Laboratory data

Measurements on AlN (ceramic, substrate, at MHz frequency) yield a static permittivity of 8.8.
Measurements on Ba(NO2)2(H2O) (unclamped, in the basal plane) yield a static permittivity of 7.56.
By experiment, one obtains for TiO2 (P42/mnm, rutile, microwave substrate) a static permittivity of 100.
Measurements on TiO2 (film, 19 nm MOCVD film on Si, MOSFET gate dielectric) yield a static permittivity of 30.
Measurements on Ba4.2Nd8.2BiTi18O54 (ceramic, near 3 GHz) yield a static permittivity of 94.
Measurements on Ba3MnTa2O9 (complex perovskite, at microwave frequency) yield a static permittivity of 32.
Measurements on Ca2P2O7 (ceramic, β, microwave frequency) yield a static permittivity of 8.4.
By experiment, one obtains for Mg3La4Al44O75 (ceramic, magnetoplumbite, microwave frequency, nominal composition, minor perovskite and unknown phases) a static permittivity of 13.